[lab-measured] TbCo3B2 (in 15 T field, 4.2 K): saturation moment per atom = 0.9 μB
[lab-measured] Ni (spontaneous moment from magnetization): saturation moment per atom = 0.6 μB
[lab-measured] Ho0.75Pr0.25Al2 (4.2 K): saturation moment per atom = 2.1 μB
[lab-measured] MnFe2O4 (Fd-3m, spinel, from saturation magnetisation): saturation moment per atom = 0.71 μB
[lab-measured] GdCuAl (Fe2P type, printed per rare-earth atom): saturation moment per atom = 2.3 μB
[lab-measured] MnFe2O4 (Fd-3m, polycrystal, spinel, in 70 kOe field, 5 K): saturation moment per atom = 0.63 μB
[lab-measured] Rh2MnSn (Fm-3m, L2_1 Heusler, at 66 kOe, 4.2 K): saturation moment per atom = 0.78 μB
[lab-measured] LuFe10Mo2 (I4/mmm, ThMn12 type, 4.2 K): saturation moment per atom = 0.81 μB
[lab-measured] TmPt2Al3 (Cmmm, YPt2Al3 type, at 80 kOe, not fully saturated, 3 K): saturation moment per atom = 0.71 μB
[lab-measured] Mn1.3V1.4Ti0.3O4 (Fd-3m, spinel, 0 K): saturation moment per atom = 0.29 μB
[lab-measured] Fe0.752Pt0.248: saturation moment per atom = 2.2 μB
[lab-measured] Co (film, fcc, 10 ML film, Cu/Co/Cu(001), 4 K): saturation moment per atom = 1.8 μB
[lab-measured] Fe0.823Cr0.177 (extrapolated to 0 K): saturation moment per atom = 1.7 μB
[lab-measured] Li0.4Zn0.2Fe2.4O4: saturation moment per atom = 0.53 μB
[lab-measured] Fe0.495Ni0.505 (300 K): saturation moment per atom = 1.6 μB
[lab-measured] Li(Fe0.8Al0.2)5O8 (absolute saturation, 0 K): saturation moment per atom = 0.089 μB